Y3Fe5O12 | experimental | band gap 3.0 eV
RuS2 (Pa-3, pyrite, n-type) | experimental | band gap 1.2 eV
Se (amorphous, electrical gap, larger than optical edge, electrical conductivity) | experimental | band gap 2.3 eV
BiCuSeO (P4/nmm) | experimental | band gap 0.8 eV
CuInSe2 (I-42d, film, chalcopyrite, In-rich polycrystalline film, direct) | experimental | band gap 1.0 eV
AgCl (indirect) | experimental | band gap 3.3 eV
SiC (R3m, 15R, indirect) | experimental | band gap 3.0 eV
GaAs (direct, approached at 0 K, 0 K) | experimental | band gap 1.5 eV
Sr0.97Ba0.03TiO3 (thermal gap extrapolated to 0 K from high-temperature conductivity minima, equilibrium conductivity minima) | experimental | band gap 3.3 eV
Ga0.65Al0.35As (film, direct (Gamma), barrier layer of multilayer, extrapolated to zero pressure, modulated absorption under pressure) | experimental | band gap 1.9 eV
ZnGeP2 (I-42d, chalcopyrite, pseudodirect) | experimental | band gap 2.0 eV
AlP (F-43m, sphalerite, conduction minimum at X) | experimental | band gap 2.4 eV